[experimental] LiGaO2 (at 1064 nm, d15, relative to quartz d11): second-harmonic coefficient = -0.07 pm/V
[experimental] PbNb4O11 (at 1064.2 nm, d33): second-harmonic coefficient = -8.9 pm/V
[experimental] LiNbO3 (at 1064.2 nm, d31, doped with 5 mol% MgO): second-harmonic coefficient = -4.7 pm/V
[experimental] NH4H2PO4 (at 694.3 nm, d14): second-harmonic coefficient = 0.4 pm/V
[experimental] SiO2 (at 1060 nm, crystal class 32, d11): second-harmonic coefficient = 0.32 pm/V
[experimental] Ag3AsS3 (largest phase-matchable coefficient): second-harmonic coefficient = 9 pm/V
[experimental] LiNbO3 (at 1064 nm, d22): second-harmonic coefficient = 2.5 pm/V
[experimental] GdCa4O(BO3)3 (d12): second-harmonic coefficient = 0.27 pm/V
[experimental] RbTiOPO4 (mm2, d33, fundamental 1064 nm where available): second-harmonic coefficient = 16 pm/V